In the laboratory, Ga shows a melting point of 301.8 K.
According to lab measurements, GaCl2 has a melting point of 445.55 K.
According to lab measurements, NH4SCN has a melting point of 422 K.
According to lab measurements, Ti (polycrystal, metal wire) has a melting point of 1930 K.
In the laboratory, Na2SiO3 (orthorhombic) shows a melting point of 1362 K.
According to lab measurements, Ni3Nb (orthorhombic) has a melting point of 1678 K.
In the laboratory, AlN shows a melting point of 3273 K.
According to lab measurements, KF(H2O)4 (congruent) has a melting point of 292 K.